Values from experiment

Researchers measured Ti (α, 298 K) and found that its standard entropy is 30.37 J/(mol K).

When PbSe (clausthalite, 298 K) is measured, the standard entropy is 97.9 J/(mol K).

Researchers measured Au (Fm-3m, fcc, 298 K) and found that its standard entropy is 47.33 J/(mol K).

When Mn3O4 (298 K) is measured, the standard entropy is 154 J/(mol K).

When FeSO4(H2O)7 (melanterite, 298 K) is measured, the standard entropy is 409.2 J/(mol K).

Researchers measured FeOOH (α, goethite, 298 K) and found that its standard entropy is 60.5 J/(mol K).

When Ca2Fe2O5 (298 K) is measured, the standard entropy is 188.7 J/(mol K).

When Ag2SO4 (Fddd, orthorhombic, 298 K) is measured, the standard entropy is 200.4 J/(mol K).